compound, source, thermal conductivity [W/(m K)]
"Be (polycrystal, 373 K)", experimental, 151
"Si3N4 (ceramic, hot pressed, 1260 K)", experimental, 18
V (1000 K), experimental, 38
"Al2O3 (ceramic, 99.5% pure, density 3.90 g/cm3, 293 K)", experimental, 31.4
"Al2O3 (α, dense, 1773 K)", experimental, 5.44
Al (473 K), experimental, 219.8
"Np (smoothed fit to data, 298 K)", experimental, 6.291
"TiAl (polycrystal, γ, 1123 K)", experimental, 19
"GdVO4 (doped with 1% Nd, in the basal plane)", experimental, 9.6
"Cr2AlC (211 MAX phase, lattice part, 298 K)", experimental, 14
"SiC (substrate material, 473 K)", experimental, 217
UO2 (573 K), experimental, 6.5